As measured, Ir ((111) face, fcc, for CO) is found to have a heat of adsorption of 34 kcal/mol.
Cr (film, evaporated film, initial heat at zero coverage, for H2, 298 K) was studied experimentally, and its heat of adsorption equals 45 kcal/mol.
As measured, MnCl2 (zero surface coverage, for n-hexane, 343 to 368 K) is found to have a heat of adsorption of 8.09 kcal/mol.
Ti (film, initial heat, low coverage, evaporated film, for O2) was studied experimentally, and its heat of adsorption equals 236 kcal/mol.